The forbidden gap is 1.5 eV for NaSn0.5Fe0.5S2, 4.07 eV for NaLa(WO₄)₂, 0 eV for Hg₂Na and 5.0 eV for NaSb₃F₁₀.